Na0.5Bi2.5Nb2O9 (Cmc21, ceramic, Aurivillius, A2_1am, approximate) | experimental | ferroelectric Curie temperature 1043 K
Pb3MgNb2O9 (relaxor, zero-field permittivity peak after polarization reversal) | experimental | ferroelectric Curie temperature 225 K
CuCl2 (C2/m, distorted CdI2 type, monoclinic, approximate; spin-spiral-induced, coincides with magnetic ordering) | experimental | ferroelectric Curie temperature 24 K
BaTiO3 | experimental | ferroelectric Curie temperature 381 K
BaTiO3 (perovskite, cubic Pm3m to tetragonal P4mm transition) | experimental | ferroelectric Curie temperature 393 K
BiFeO3 (perovskite) | experimental | ferroelectric Curie temperature 1110 K
Ba0.4Sr0.6TiO3 (ceramic, approximate) | experimental | ferroelectric Curie temperature 208 K
LiNbO3 (undoped, stoichiometric) | experimental | ferroelectric Curie temperature 1466 K
SrBi2Ta2O9 (ceramic, orthorhombic) | experimental | ferroelectric Curie temperature 608 K
YMnO3 (hexagonal, structural transition from centrosymmetric P63/mmc to polar P63cm) | experimental | ferroelectric Curie temperature 1270 K
K0.95Li0.05Ta0.22Nb0.78O3 (dielectric peak) | experimental | ferroelectric Curie temperature 560 K
BaSrKNb5O15 (tungsten bronze) | experimental | ferroelectric Curie temperature 551 K
NaH3(SeO3)2 (alpha (P21/b) to beta (P1) transition, nearly second-order) | experimental | ferroelectric Curie temperature 196.4 K
Ba0.5Sr0.5Nb2O6 (tetragonal tungsten bronze) | experimental | ferroelectric Curie temperature 408 K
Ba2KNb4.75Ta0.25O15 (tungsten bronze) | experimental | ferroelectric Curie temperature 600 K
LiNbO3 | experimental | ferroelectric Curie temperature 1485 K
BaTiO3 (ceramic, perovskite) | experimental | ferroelectric Curie temperature 401 K
Cd0.9Zn0.1Te (from dielectric anomaly) | experimental | ferroelectric Curie temperature 393 K
CuFe0.98Al0.02O2 (onset of spontaneous polarisation at zero magnetic field, approximate) | experimental | ferroelectric Curie temperature 7 K
BaTiO3 (ceramic, perovskite) | experimental | ferroelectric Curie temperature 399 K
PbZr0.53Ti0.47O3 (perovskite, approximate, morphotropic phase boundary composition) | experimental | ferroelectric Curie temperature 660 K
KH2PO4 | experimental | ferroelectric Curie temperature 123.15 K
YFe0.6Mn0.4O3 (approximate) | experimental | ferroelectric Curie temperature 115 K
KNbO3 (perovskite) | experimental | ferroelectric Curie temperature 708 K
KTa0.66Nb0.34O3 (from Curie-Weiss fit) | experimental | ferroelectric Curie temperature 271 K
BaTiO3 (on heating, etched crystal, after long anneal in paraelectric phase) | experimental | ferroelectric Curie temperature 404 K
BaTiO3 (approximate, cubic to tetragonal transition) | experimental | ferroelectric Curie temperature 415 K
(NH4)HSO4 | experimental | ferroelectric Curie temperature 271 K
Zn0.9Li0.1O (P63mc, wurtzite) | experimental | ferroelectric Curie temperature 470 K
RbH2AsO4 (KH2PO4 type) | experimental | ferroelectric Curie temperature 110 K
LiTaO3 | experimental | ferroelectric Curie temperature 950 K
NaSr2Nb5O15 (orthorhombic) | experimental | ferroelectric Curie temperature 543 K